{"formula": "Ag0.50Er3GeS7 (hexagonal, calculated from X-ray cell)", "source": "experimental", "density [g/cm³]": 5.97}
{"formula": "Fe3(PO4)2 (P21/c, sarcopside, calculated from X-ray cell)", "source": "experimental", "density [g/cm³]": 3.94}
{"formula": "CuCr2Te4 (Fd-3m, spinel)", "source": "experimental", "density [g/cm³]": 6.67}
{"formula": "Cu2In4Te7 (F-43m, sphalerite, experimental, not X-ray)", "source": "experimental", "density [g/cm³]": 5.93}
{"formula": "Pb (solid at melting point)", "source": "experimental", "density [g/cm³]": 11.005}
{"formula": "Fe (99.9% Fe, wrought, 289 K)", "source": "experimental", "density [g/cm³]": 7.86}
{"formula": "Cu2S (Aem2, chalcocite, orthorhombic, calculated from X-ray cell)", "source": "experimental", "density [g/cm³]": 5.77}
{"formula": "Se (trigonal (γ-Se), calculated from X-ray cell)", "source": "experimental", "density [g/cm³]": 4.84}
{"formula": "NaAlSi3O8 (triclinic, synthetic high-temperature alkali feldspar series)", "source": "experimental", "density [g/cm³]": 2.615}
{"formula": "BaFe18O27 (W-type)", "source": "experimental", "density [g/cm³]": 5.31}
{"formula": "SiC (F-43m, beta, cubic, CVD material)", "source": "experimental", "density [g/cm³]": 3.21}
{"formula": "PbSe (solid at the melting point)", "source": "experimental", "density [g/cm³]": 7.57}
{"formula": "CrCl3 (298 K)", "source": "experimental", "density [g/cm³]": 2.87}
{"formula": "Pb9As13S28 (liveingite)", "source": "experimental", "density [g/cm³]": 5.3}
{"formula": "K2GeF6 (Fm-3m, cubic)", "source": "experimental", "density [g/cm³]": 3.01}
{"formula": "KV(SO4)2(H2O)12 (293 K)", "source": "experimental", "density [g/cm³]": 1.783}
{"formula": "ThO2 (thorianite)", "source": "experimental", "density [g/cm³]": 9.8}
{"formula": "TlBr (cubic)", "source": "experimental", "density [g/cm³]": 7.458}
{"formula": "BeO (hexagonal)", "source": "experimental", "density [g/cm³]": 3}
{"formula": "Na2Cr2O7(H2O)2 (P21, X-ray density)", "source": "experimental", "density [g/cm³]": 2.26}
{"formula": "LaH3 (fcc)", "source": "experimental", "density [g/cm³]": 5.28}
{"formula": "ThGeO4 (I41/amd, zircon (β), directly measured density)", "source": "experimental", "density [g/cm³]": 7.08}
{"formula": "Ti60B35Si5 (amorphous)", "source": "experimental", "density [g/cm³]": 3.9}
{"formula": "Al5.1Li3Cu (icosahedral quasicrystal)", "source": "experimental", "density [g/cm³]": 2.464}
{"formula": "SiO2 (amorphous, film, CVD from SiH4 + O2 at 450 C)", "source": "experimental", "density [g/cm³]": 2.1}
{"formula": "Ni2B (298 K)", "source": "experimental", "density [g/cm³]": 7.9}
{"formula": "NaBrO3 (cubic)", "source": "experimental", "density [g/cm³]": 3.34}
{"formula": "P (white phosphorus)", "source": "experimental", "density [g/cm³]": 1.82}
{"formula": "Fe3(AsO4)2(H2O)8 (C2/m, parasymplesite, calculated from X-ray cell)", "source": "experimental", "density [g/cm³]": 3.043}
{"formula": "TaC (approximate specific gravity, menstruum-grown crystals)", "source": "experimental", "density [g/cm³]": 14.2}
{"formula": "LiAlSi4O10 (petalite, colourless gem stone)", "source": "experimental", "density [g/cm³]": 2.396}
{"formula": "LiIn (293 K)", "source": "experimental", "density [g/cm³]": 5.158}